Experimental results

## Tm2O3 (at 589 nm, B-type)
Measured results
refractive index: 2.015

## H2O (at 520 nm, ice)
Measured results
refractive index: 1.311

## PbMoO4 (at 633 nm)
Measured results
refractive index: 2.3

## MgF2 (P42/mnm, at 587.56 nm, sellaite, in the basal plane, 292.65 K)
Measured results
refractive index: 1.3777